Measured properties

- Ni0.781Cr0.219 (for Ni, 1313 to 1548 K): diffusion prefactor D0 (measured) 1.6 cm²/s